By experiment, one obtains for Y3Fe5O12 (0 K) a saturation magnetisation of 0.24 T.
Measurements on Co yield a saturation magnetisation of 1.87 T.